Laboratory data

Q: What shear modulus has been measured for Al4.68Si1.32O9.66 (Pbam, ceramic, mullite, 0.6% porosity)?
A: 86.91 GPa.

Task: give the experimental result for Be3Al2Si6O18 (beryl, 298 K).
Answer: shear modulus 79.2 GPa

Task: give the experimental result for CaCO3 (R-3c, polycrystal, calcite, polycrystalline average, 298 K).
Answer: shear modulus 32 GPa

Q: What shear modulus has been measured for Ti (polycrystal, 99.0% Ti commercial purity, annealed bar)?
A: 44.8 GPa.

Q: What shear modulus has been measured for Mg (polycrystal)?
A: 16.55 GPa.

Q: What shear modulus has been measured for Cu?
A: 49.27 GPa.

Q: What shear modulus has been measured for KBr0.385I0.615 (Fm-3m, rock salt, Hill average of single-crystal constants, 300 K)?
A: 6.54 GPa.

Task: give the experimental result for MgY (Pm-3m, Voigt average from measured stiffnesses).
Answer: shear modulus 26.8 GPa

Q: What shear modulus has been measured for Zr (P63/mmc, hcp)?
A: 35 GPa.

Q: What shear modulus has been measured for Lu?
A: 27.1 GPa.

Task: give the experimental result for Nd3Ga5O12 (Ia-3d, garnet, cubic, Hill average of single-crystal constants, 293 K).
Answer: shear modulus 83.54 GPa

Task: give the experimental result for Ag.
Answer: shear modulus 28 GPa

Task: give the experimental result for Ca3Al2(SiO4)3 (Ia-3d, grossular garnet, 600 K).
Answer: shear modulus 103.1 GPa

Task: give the experimental result for Ag (value used in dislocation work-hardening analysis).
Answer: shear modulus 25.69 GPa

Task: give the experimental result for Mg1.74Fe0.26SiO4 (wadsleyite (β)).
Answer: shear modulus 108 GPa

Task: give the experimental result for SiO2 (β-SiO2 (hexagonal), isotropic average, 873 K).
Answer: shear modulus 41.4 GPa

Task: give the experimental result for Mg2SiO4 (isotropic average, 1200 K).
Answer: shear modulus 68.6 GPa

Q: What shear modulus has been measured for CaB2Si2O8 (danburite, isotropic average, 298 K)?
A: 64.2 GPa.

Task: give the experimental result for TiB2 (ceramic, average over several tests).
Answer: shear modulus 259 GPa

Task: give the experimental result for Ni.
Answer: shear modulus 83.9 GPa

Task: give the experimental result for SiC (β, unrelaxed, resolved on {111}<110> slip system).
Answer: shear modulus 168 GPa

Q: What shear modulus has been measured for TiB2 (300 K)?
A: 230 GPa.

Q: What shear modulus has been measured for LiCl (Fm-3m, rock salt, Hill average of measured single-crystal constants, 295 K)?
A: 19.26 GPa.

Task: give the experimental result for Sr.
Answer: shear modulus 6.2 GPa

Task: give the experimental result for SiO2 (stishovite, Voigt-Reuss-Hill average, 298 K).
Answer: shear modulus 232.2 GPa

Task: give the experimental result for W (isotropic average from single-crystal elastic constants, 300 K).
Answer: shear modulus 160.2 GPa

Task: give the experimental result for SiC (ceramic).
Answer: shear modulus 158 GPa

Q: What shear modulus has been measured for Pt?
A: 64.3 GPa.

Q: What shear modulus has been measured for B2O3 (amorphous)?
A: 7 GPa.

Task: give the experimental result for Sm (trigonal).
Answer: shear modulus 19.5 GPa

Task: give the experimental result for Fe (298 K).
Answer: shear modulus 81.15 GPa

Task: give the experimental result for CaF2 (polycrystal).
Answer: shear modulus 40.9 GPa